Researchers measured C (graphene) and found that its work function is 4.5 eV.